Experimental results

formula & method & thermal conductivity [W/(cm K)] \\
\hline
Cu (at least 99.9% pure, 14 K) & experiment & 166 \\
Cd (purity at least 99.9%, 3 K) & experiment & 104 \\
HgTe (F-43m, zincblende, 77 K) & experiment & 0.15 \\
BaTi4O9 (ceramic, 298 K) & experiment & 0.02 \\
Pr (P63/mmc, hexagonal (A3)) & experiment & 0.117 \\
Ti (high-purity specimen, 600 K) & experiment & 0.194 \\
Si (1e+19 carriers per cm³, doped, 298 K) & experiment & 1.11 \\
Ni (Fm-3m, fcc, 300 K) & experiment & 0.91 \\
InSb (near-intrinsic, 300 K) & experiment & 0.19 \\
SiC & experiment & 5 \\
GaN & experiment & 2.1 \\
Fe3O4 (magnetite, annealed at 1500 K in CO/CO2, vacancy concentration 2e17 cm-3, 303.67 K) & experiment & 0.07 \\
Ti (373 K) & experiment & 0.21 \\
YAlO3 (Nd-doped laser crystal) & experiment & 0.11 \\
U0.8Pu0.2N (Fm-3m, rock-salt, up to 1270 K) & experiment & 0.19 \\
Si (amorphous, film) & experiment & 0.026 \\
Si (high purity, 600 K) & experiment & 0.64 \\
Ti (1000 K) & experiment & 0.207 \\
VC (heat-soaked at 1913 C before test, 1229.8 K) & experiment & 0.39 \\
Bi (polycrystal, 373.2 K) & experiment & 0.0722 \\
Ni3Sn4 (298 K) & experiment & 0.198 \\
ZnO (P63mc, wurtzite, 300 K) & experiment & 0.54 \\
Si (lattice part, 300 K) & experiment & 1.412 \\
Nb (Im-3m, bcc, 298 K) & experiment & 0.52 \\